Values from experiment

| composition | refractive index, measured |
|---|---|
| SiC (6H) | 2.7 |
| Cs0.7Na0.3AlSi2O6(H2O)0.3 (Ia-3d, at 589 nm, pollucite) | 1.5 |
| Au (at 354.3 nm) | 1.6 |
| K0.95Li0.05Ta0.48Nb0.52O3 (at 633 nm, tetragonal perovskite, poled along [001], along c, 298 K) | 2.2 |
| GaAs (F-43m, at 900 nm, zincblende, approximate) | 3.6 |
| HfO2 (film, ion-beam sputtered) | 2.1 |
| Cs4Ca(VO3)6(H2O)2 (at 589 nm, orthorhombic, least principal value) | 1.7 |
| Na2Ca(PO4)F (P1, at 589 nm, nacaphite, least principal value) | 1.5 |
| Zn2AsO4OH (at 589 nm, middle principal value) | 1.7 |
| CaAl3(PO3OH)(SiO3OH)(OH)6 (R-3m, at 589 nm, viséite, optically isotropic massive material) | 1.5 |
| UO2SO4(H2O)3 (Pnma, middle principal value) | 1.6 |
| LiNO3 (R-3c, at 589 nm, trigonal (G0_1), along c) | 1.4 |
| Si (Fd-3m, at 1500 nm, diamond) | 3.5 |
| NH4NaHPO4(H2O)4 (at 589 nm, microcosmic salt, greatest principal value) | 1.5 |
| MgSO4(H2O)7 (at 656 nm, greatest principal value, 293 K) | 1.5 |
| MgAl2O4 (Fd-3m, at 589 nm, spinel, natural gem) | 1.7 |
| CdS (film, at 600 nm) | 2.6 |
| InP (300 K) | 3.2 |
| Mg3Si2O5(OH)4 (at 589 nm, antigorite, middle principal value) | 1.6 |
| CdS (film, at 3000 nm) | 2.3 |
| Sb2O3 (at 589 nm, valentinite, orthorhombic, middle principal value) | 2.4 |
| Mn3O4 (at 671 nm, hausmannite, Li light, in the basal plane) | 2.5 |
| NH4H2PO4 (at 750 nm, along c) | 1.5 |
| AlPO4(H2O)2 (at 589 nm, middle principal value) | 1.6 |